Values from experiment

formula & method & longitudinal speed of sound [km/s] \\
\hline
MgAl2O4 (isotropic average from single-crystal moduli, 300 K) & experiment & 9.95 \\
LiNbO3 (thickness mode of piezoelectric plate) & experiment & 7.36 \\
CsCl (Pm-3m, CsCl type, Hill average from single-crystal constants, 286 K) & experiment & 2.82 \\
U (polycrystal, 293 K) & experiment & 3.4 \\
SiO2 (α-quartz, along [100]) & experiment & 5.68 \\
Al2O3 (R-3c, corundum) & experiment & 10.855 \\
CdS (hexagonal 6mm, along [100]) & experiment & 4.17 \\
MnP (along a, 296 K) & experiment & 6.92 \\
Mn2SnO4 (Fd-3m, polycrystal, spinel) & experiment & 5.99 \\
KAlSi3O8 (microcline, along [100]) & experiment & 5.1 \\
LiCl (298 K) & experiment & 5.26 \\
Cu (commercially pure) & experiment & 4.75 \\
Na0.7WO3 (cubic, Hill average of single-crystal elastic constants, 436 K) & experiment & 6.274 \\
C (Fd-3m, diamond, along [111], 300 K) & experiment & 18.5 \\
CaSO4 (anhydrite, average for zero-porosity isotropic aggregate) & experiment & 6.01 \\
KMnF3 (Pm-3m, perovskite, Hill average of single-crystal constants, 298 K) & experiment & 5.581 \\